With a band gap of 2.6 eV, In2O3(ZnO)3 is a semiconductor. With a band gap of 2.83 eV, SrZnSnS4 is a semiconductor.